K0.27WO3 (powder, hexagonal tungsten bronze) by measurement -> unit cell a = 7.4 Å, c = 7.56 Å